{"formula": "Ni (Fm-3m, (110) face, fcc, along [1-10])", "source": "measured", "Knoop hardness [kgf/mm²]": 84}